Experimental results

Experiment gives GaAs (at 500 nm) an extinction coefficient of 0.4.
Experiment gives As2Se3 (at 677 nm, along c) an extinction coefficient of 0.0009.
Experiment gives VO2 (P42/mnm, film, at 1500 nm, rutile, metallic phase, CVD at 550 °C, 0.6 L/min O2, 338 K) an extinction coefficient of 2.
Experiment gives Se (at 396 nm, along c) an extinction coefficient of 2.5.